Values from experiment

| compound | density [g/cm³], measured |
|---|---|
| BaSO4 (barite, pure) | 4.5 |
| ZnAl2(PO4)2(OH)2(H2O)3 (kleemanite, X-ray density from cell) | 2.76 |
| Li4MgGe2S7 (monoclinic) | 2.446 |
| Ho (P63/mmc, hcp, calculated from cell dimensions) | 8.764 |
| S (298 K) | 2.02 |
| NH4ClO3 (solid) | 1.91 |
| Ag (vacuum-distilled, then compressed, 293 K) | 10.503 |
| PbFe4As10O22 (P-1, ludlockite, measured specific gravity) | 4.4 |
| Ca (rounded value, 298 K) | 1.5 |
| Mo (near STP) | 10.2 |
| LiI(H2O) | 3.13 |
| NiPdCl6(H2O)6 | 2.353 |
| CuSO4(H2O)3 (bonattite) | 2.68 |
| HfN | 13.7 |
| SrTiO3 (cubic, 298 K) | 5.1 |
| KAl3Si3O10(OH)2 (muscovite) | 2.78 |
| KAg(CN)2 (P-31c, trigonal (F5_10)) | 2.364 |
| NaCNO | 1.9 |
| U2Al10Cu7 (R-3m, Th2Zn17 type) | 7 |
| B26P (rhombohedral) | 2.47 |
| CrCl3(H2O)6 | 1.8 |
| K2S (Fm-3m, C1 (antifluorite)) | 1.805 |
| NaSr3Al3F16 (jarlite, X-ray density from lattice constants) | 3.61 |
| BeAl2O4 (alexandrite (chrysoberyl), Cr-containing gem) | 3.72 |